Laboratory data

Measurements on MgAl2O4 (Fd-3m, ceramic, spinel, at 1 kHz) yield a static permittivity of 8.2.
By experiment, one obtains for GaSb (298 K) a static permittivity of 15.